formula	density (experimental) [g/cm³]
GeO2 (given as specific gravity)	4.228
SiO2 (P43212, low cristobalite)	2.33
CeLi2P2 (P-3m1, anti-Ce2O2S (La2O3) type)	3.41
Lu2Te3 (orthorhombic, 298 K)	7.8
Bi (given as specific gravity)	9.747
Al2O3 (ceramic, porosity below 2%)	3.98
KMgV5O14(H2O)8 (hummerite)	2.53
Si (298 K)	2.35